Measured properties

formula	monoclinic angle β (experimental) [°]
RbV(HPO4)2 (β)	94
Cu2Pb2Si5O14(H2O)14 (powder, luddenite)	91
W18O49 (powder, spark plasma sintered)	115
Pr2Si2O7 (G-type, pseudo-orthorhombic, P21/n setting)	90
SN (polymeric (SN)x)	110
CaMn2Be3(SiO4)3 (trimerite)	90
Pb2P2S6 (monoclinic)	126
Cs2Mo3O10 (K2Mo3O10 type)	99